Reported measurements

compound & method & standard entropy [J/(mol K)] \\
\hline
Hg2SO4 (298 K) & experiment & 201 \\
Te2P2O9 (298 K) & experiment & 249 \\